Experimental results

Q: What Curie temperature has been measured for Y3Fe5O12 (ferrimagnetic garnet, listed as Néel temperature)?
A: 553 K.

Q: What Curie temperature has been measured for LiFeNi3TeO8 (orthorhombic spinel-derived, magnetic sextet fully gone; transition spread over 142-218 K)?
A: 218 K.

Task: give the experimental result for Sr2CrWO6 (double perovskite).
Answer: Curie temperature 460 K

Q: What Curie temperature has been measured for NiCo2O4?
A: 500 K.

Task: give the experimental result for Gd0.508Dy0.492 (apparent).
Answer: Curie temperature 229.3 K

Task: give the experimental result for Eu0.88Fe4Sb12 (Im-3, filled skutterudite, onset of magnetic order).
Answer: Curie temperature 82 K

Task: give the experimental result for Tb0.75Y0.25Co3B2 (read from a figure).
Answer: Curie temperature 14 K

Task: give the experimental result for UNTe (P4/nmm, PbFCl type).
Answer: Curie temperature 59 K

Task: give the experimental result for CrO2 (P42/mnm, rutile).
Answer: Curie temperature 391 K

Q: What Curie temperature has been measured for CoAl0.1Fe1.9O4 (Fd-3m, powder, spinel, ferrimagnetic Néel temperature)?
A: 816 K.

Q: What Curie temperature has been measured for EuS (fcc)?
A: 16.6 K.

Task: give the experimental result for Ba0.5La0.5CoO3.
Answer: Curie temperature 200 K

Q: What Curie temperature has been measured for Cu2OSeO3 (cubic)?
A: 60 K.

Task: give the experimental result for BiMnO3 (monoclinic distorted perovskite).
Answer: Curie temperature 110 K

Q: What Curie temperature has been measured for Pr3Co11B4 (P6/mmm)?
A: 390 K.

Q: What Curie temperature has been measured for Cu1.65Fe1.35O3.35F0.65?
A: 603 K.

Q: What Curie temperature has been measured for Gd3Co11B4 (P6/mmm)?
A: 454 K.

Q: What Curie temperature has been measured for FePt (tetragonal)?
A: 750 K.

Q: What Curie temperature has been measured for Ca2FeOsO6 (double perovskite, approximate)?
A: 320 K.

Task: give the experimental result for GdN (film, nitrogen-deficient, reactive-ion sputtered).
Answer: Curie temperature 59 K

Task: give the experimental result for Fe0.512Ni0.488 (textured {100}<100>).
Answer: Curie temperature 773 K

Task: give the experimental result for ErNi4B.
Answer: Curie temperature 10 K

Task: give the experimental result for GdF3 (Pnma, β-YF3 type).
Answer: Curie temperature 1.25 K

Q: What Curie temperature has been measured for La0.7Ca0.18Ba0.12MnO3?
A: 298 K.

Task: give the experimental result for Sn0.975Mn0.025Te (5.4e+20 carriers per cm³).
Answer: Curie temperature 3.5 K

Q: What Curie temperature has been measured for Co2TiSn?
A: 350 K.

Q: What Curie temperature has been measured for Ni52Mn26Ga22 (Fm-3m, L2_1, austenite)?
A: 368 K.

Q: What Curie temperature has been measured for Ba2Co2Fe28O46 (X-type hexaferrite)?
A: 740 K.

Q: What Curie temperature has been measured for U3Bi4?
A: 108 K.

Q: What Curie temperature has been measured for CoFe2O4 (Fd-3m, spinel, ferrimagnetic ordering, printed as Neel temperature)?
A: 793 K.

Task: give the experimental result for Dy (helical to ferromagnetic).
Answer: Curie temperature 85 K

Q: What Curie temperature has been measured for ZrZn2 (Fd-3m, C15 Laves (MgCu2 type))?
A: 29 K.